Reported measurements

Q: What density has been measured for Pd (extrapolated to 0 K, 0 K)?
A: 12 g/cm³.

Task: give the experimental result for HgIn2Se4 (tetragonal).
Answer: density 6.3 g/cm³

Task: give the experimental result for Tl (hexagonal, 293 K).
Answer: density 12 g/cm³

Task: give the experimental result for Ag2Te (Fm-3m, β).
Answer: density 7.6 g/cm³